Values from experiment

## K (300 K)
Measured results
elastic constant C44: 1.9 GPa